Measured properties

MnO2 (from heat of decomposition to elements) was studied experimentally, and its formation enthalpy equals -125 kcal/mol. P (amorphous, red, relative to white phosphorus) was studied experimentally, and its formation enthalpy equals -1.8 kcal/mol. As measured, Ca4Al6Si6O24(CO3) (meionite) is found to have a formation enthalpy of -3321.6 kcal/mol. As measured, CsCl (Pm-3m, α, CsCl type, 298 K) is found to have a formation enthalpy of -103.5 kcal/mol. As measured, N2O3(SO3)2 (298 K) is found to have a formation enthalpy of -253 kcal/mol. As measured, ZrN (Fm-3m, rock-salt, 298 K) is found to have a formation enthalpy of -88 kcal/mol. TlNO3 was studied experimentally, and its formation enthalpy equals -58.15 kcal/mol. CuI (from solid iodine) was studied experimentally, and its formation enthalpy equals -16.9 kcal/mol. As measured, CaCO3 (R-3c, calcite, 298 K) is found to have a formation enthalpy of -289.5 kcal/mol. LiH (298 K) was studied experimentally, and its formation enthalpy equals -21.666 kcal/mol. As measured, PbF2 (298 K) is found to have a formation enthalpy of -159.5 kcal/mol. VCl3 (AsI3 type, 298 K) was studied experimentally, and its formation enthalpy equals -134 kcal/mol.